Experiments find that Mg (P63/mmc, hcp, electrical conductivity, 300 K) has a resistivity of 4.29 μΩ cm.

Experiments find that PuC (Fm-3m, NaCl type, 298 K) has a resistivity of 257 μΩ cm.

Experiment gives Fe (373 K) a resistivity of 14.7 μΩ cm.

Experiment gives Al (fcc, 273 K) a resistivity of 2.417 μΩ cm.

Experiments find that YBa2Cu3O6.9 (optimally doped, in CuO2 plane, just above superconducting transition, approximate, in the basal plane) has a resistivity of 80 μΩ cm.

Experiments find that WSi2 (film, co-sputtered, sintered at 1000 °C) has a resistivity of 70 μΩ cm.

Experiments find that Tl (electrical conductivity, 293 K) has a resistivity of 16 μΩ cm.

Experiments find that Pt has a resistivity of 9.74 μΩ cm.

Experiments find that Al0.989Mg0.011 (polycrystal, 99 wt% Al, 273 K) has a resistivity of 2.96 μΩ cm.

Experiments find that Cu (conductivity, hard drawn, 293 K) has a resistivity of 1.77 μΩ cm.

Experiment gives CoFeNiPd (Fm-3m, polycrystal, fcc, as-cast) a resistivity of 9.6 μΩ cm.

Experiment gives Cu (commercial copper, typical value) a resistivity of 1.7 μΩ cm.

Experiment gives Ni0.78Fe0.22 a resistivity of 20 μΩ cm.

Experiment gives Re (conductivity) a resistivity of 21.7 μΩ cm.

Experiment gives W3Si (cubic) a resistivity of 93 μΩ cm.

Experiments find that Zr (commercial purity, typical value, 298 K) has a resistivity of 41 μΩ cm.

Experiment gives Bi (in the basal plane, 298 K) a resistivity of 102 μΩ cm.

Experiments find that Cs (Im-3m, bcc, 273 K) has a resistivity of 18.1 μΩ cm.

Experiments find that Cu60Hf40 (amorphous, metallic glass) has a resistivity of 190 μΩ cm.

Experiment gives Mo5Si3 (tetragonal T1) a resistivity of 45.9 μΩ cm.

Experiment gives Cu0.978Ni0.022 (formula converted from nominal weight percent) a resistivity of 4.99 μΩ cm.

Experiment gives Cu0.030Au0.970 (1 wt% Cu, 293 K) a resistivity of 3.57 μΩ cm.

Experiments find that Al (typical value, 298 K) has a resistivity of 2.6548 μΩ cm.

Experiment gives Sn (β (white, tetragonal), 293 K) a resistivity of 11 μΩ cm.

Experiments find that In (in the basal plane, 298 K) has a resistivity of 8.33 μΩ cm.

Experiment gives Ag0.9Al0.1 (annealed, 298 K) a resistivity of 16.9 μΩ cm.

Experiments find that C (film, graphite, highly oriented film from 18 um polymer, 3200 C, in the basal plane, 77 K) has a resistivity of 40 μΩ cm.

Experiments find that Ta (298 K) has a resistivity of 13.2 μΩ cm.

Experiment gives Mo (1073 K) a resistivity of 25 μΩ cm.

Experiments find that TaSi2 (P6222, C40) has a resistivity of 46 μΩ cm.

Experiment gives Ru (P63/mmc, hcp, in the basal plane, 293 K) a resistivity of 7.29 μΩ cm.

Experiment gives TiSi2 (Fddd, film, C54) a resistivity of 17 μΩ cm.